As measured, MgCO3 (magnesite) is found to have a bulk modulus of 114 GPa.
As measured, In is found to have a bulk modulus of 39.1 GPa.
Li2SO4(H2O) (Reuss value from measured single-crystal elastic constants, 298 K) was studied experimentally, and its bulk modulus equals 31.3 GPa.
TaC0.99 (Fm-3m, polycrystal, B1, 298 K) was studied experimentally, and its bulk modulus equals 329 GPa.
As measured, Br2 (solid) is found to have a bulk modulus of 12.2 GPa.
As measured, CaCO3 (R-3c, calcite, 298 K) is found to have a bulk modulus of 76.568 GPa.
SrO (isothermal, 298 K) was studied experimentally, and its bulk modulus equals 89.28 GPa.
Sm0.91Y0.09S (Fm-3m, polycrystal, NaCl type) was studied experimentally, and its bulk modulus equals 45.67 GPa.
As measured, BaFe1.6Cr0.4As2 (I4/mmm, ThCr2Si2 type tetragonal, 298 K) is found to have a bulk modulus of 46.5 GPa.
K0.8Na0.2AlSi3O8 (hollandite-I (liebermannite), K' fixed at 4, compression data only, 298 K) was studied experimentally, and its bulk modulus equals 217 GPa.
As measured, Cd is found to have a bulk modulus of 43.59 GPa.
AlN (4-coordinate) was studied experimentally, and its bulk modulus equals 194 GPa.
As measured, U (Cmcm, α) is found to have a bulk modulus of 125 GPa.
As measured, I2 (isothermal) is found to have a bulk modulus of 8.4 GPa.
AgI (F-43m, zincblende) was studied experimentally, and its bulk modulus equals 24.3 GPa.
As measured, Zr (P63/mmc, polycrystal, hcp, 298 K) is found to have a bulk modulus of 89.8 GPa.
As measured, Ni2SiO4 (Fd-3m, spinel, K' fixed at 4) is found to have a bulk modulus of 227 GPa.
Mg0.988Si0.988Al0.024O3 (perovskite, K' fixed at 4) was studied experimentally, and its bulk modulus equals 242 GPa.
As measured, KBr (isothermal, extrapolated to 0 K) is found to have a bulk modulus of 18 GPa.
Pr (P63/mmc, dhcp, 300 K) was studied experimentally, and its bulk modulus equals 28.8 GPa.
Pt (300 K) was studied experimentally, and its bulk modulus equals 276.4 GPa.
Mg2SiO4 (spinel, isothermal) was studied experimentally, and its bulk modulus equals 183 GPa.
As measured, Mg1.8Fe0.2SiO4 (Fd-3m, ringwoodite, hydrous, about 1 wt% H2O; adiabatic, VRH average, 298 K) is found to have a bulk modulus of 176 GPa.
As measured, MgSiO3 (ilmenite, adiabatic, 298 K) is found to have a bulk modulus of 210 GPa.
As measured, Ag (adiabatic, 700 K) is found to have a bulk modulus of 94 GPa.
C70 (rhh, extrapolated from above 0.2 GPa, 296 K) was studied experimentally, and its bulk modulus equals 8.5 GPa.
FeO (cubic wustite, isothermal, nonstoichiometric Fe_xO with x = 0.90-0.98, fitted with pressure derivative 3.5, 298 K) was studied experimentally, and its bulk modulus equals 149 GPa.
SnI4 (isothermal, 298 K) was studied experimentally, and its bulk modulus equals 7.9 GPa.
As measured, Se (hexagonal (gray)) is found to have a bulk modulus of 9.097 GPa.
As measured, CO2 (Pa-3, adiabatic, 80 K) is found to have a bulk modulus of 7.34 GPa.
Zn4Si2O7(OH)2(H2O) (hemimorphite, adiabatic, Hill average from measured single-crystal moduli, 298 K) was studied experimentally, and its bulk modulus equals 74 GPa.
As measured, Au (from single-crystal elastic constants) is found to have a bulk modulus of 175 GPa.